Laboratory data

GaAs (chromium-compensated) | experimental | hole mobility 165 cm²/(V s)
Bi1.04Cu1.05Se0.99Br0.01O (7.6e+18 carriers per cm³, p-type at this temperature, mixed conduction, Hall, 873 K) | experimental | hole mobility 2.7 cm²/(V s)
CuInSe2 (6.5e+17 carriers per cm³, p-type, Cu:In:Se = 24.2:25.6:50.2) | experimental | hole mobility 15 cm²/(V s)
Si (Fd-3m, diamond, 300 K) | experimental | hole mobility 480 cm²/(V s)
Si (Fd-3m, diamond cubic, mean bulk value, 300 K) | experimental | hole mobility 484 cm²/(V s)
Pb0.8Sn0.2Te (2.1e+19 carriers per cm³, p-type, 9.5e-4 at.% Ag, Hall, 300 K) | experimental | hole mobility 210 cm²/(V s)
C (Fd-3m, film, diamond, B-doped layer on highly oriented diamond film on Si, Hall, 298 K) | experimental | hole mobility 165 cm²/(V s)
CuGaTe2 (1e+18 carriers per cm³, p-type, 298 K) | experimental | hole mobility 50 cm²/(V s)
Pb0.78Sn0.22Te (4e+19 carriers per cm³, p-type, 0.4 at.% In, Hall, 77 K) | experimental | hole mobility 200 cm²/(V s)
C (Fd-3m, film, diamond, highly oriented film, Hall, 298 K) | experimental | hole mobility 309 cm²/(V s)
I2 (along b, 293 K) | experimental | hole mobility 0.66 cm²/(V s)
Cu2ZnSnS4 (film, 4e+16 carriers per cm³, reactively sputtered) | experimental | hole mobility 30 cm²/(V s)
Pb0.8Sn0.2Te (7e+16 carriers per cm³, p-type, 77 K) | experimental | hole mobility 15700 cm²/(V s)
C (Fd-3m, diamond, B-implanted at MeV energy) | experimental | hole mobility 600 cm²/(V s)
CrSi2 (P6222, C40, 298 K) | experimental | hole mobility 8 cm²/(V s)
PbTe (2.6e+18 carriers per cm³, p-type, Au-doped 1.28e-3 at.%, Hall, 77 K) | experimental | hole mobility 4100 cm²/(V s)
Si (typical value, depends on purity, 298 K) | experimental | hole mobility 400 cm²/(V s)
CdTe (guide value for pure material, 298 K) | experimental | hole mobility 100 cm²/(V s)
InAs (impurity-free, nondegenerate, Hall, 300 K) | experimental | hole mobility 460 cm²/(V s)
ZnSnP2 (chalcopyrite, p-type, highly ordered, melt cooled at 5 C/h, Hall) | experimental | hole mobility 68 cm²/(V s)
GaAs (high purity; Hall mobility divided by measured Hall factor, drift, 300 K) | experimental | hole mobility 320 cm²/(V s)
Cu1.75S (film, p-type, polycrystalline, thermally evaporated) | experimental | hole mobility 4.47 cm²/(V s)
GaSb (1e+17 carriers per cm³, undoped, p-type, Hall, 77 K) | experimental | hole mobility 1275 cm²/(V s)
Si (Fd-3m, diamond, guide value, 300 K) | experimental | hole mobility 450 cm²/(V s)